BaTm2S4 (Pnma, CaFe2O4 type) | measured | density 5.8 g/cm³
Pd6.5Ag0.5Pb4 (P3121, norilskite, calculated from X-ray cell) | measured | density 13 g/cm³
Sm2S3 (cubic, theoretical density) | measured | density 5.7 g/cm³
Al2O3 (R-3c, corundum, from specific gravity) | measured | density 4 g/cm³
Mo5Si3 (I4/mcm, D8m) | measured | density 8.2 g/cm³
Al (99.6% pure, annealed) | measured | density 2.7 g/cm³
TiB2 (hexagonal, theoretical density) | measured | density 4.5 g/cm³
Cu3Se2 (P4/mmm, umangite (tetragonal), 298 K) | measured | density 6.6 g/cm³
Tm (P63/mmc, hcp) | measured | density 9.3 g/cm³
Ba (293 K) | measured | density 3.6 g/cm³
NaAlSi2O6 (C2/c, jadeite) | measured | density 3.3 g/cm³
Ce (β (hhc), 298 K) | measured | density 6.8 g/cm³
Nb2C (hexagonal, 298 K) | measured | density 7.8 g/cm³
Na7K3Mg2(SO4)6(NO3)2(H2O)6 (humberstonite) | measured | density 2.3 g/cm³
Fe5Zn21 (Γ1, face-centred cubic) | measured | density 7.4 g/cm³
Nb2N (hexagonal, theoretical density) | measured | density 8.3 g/cm³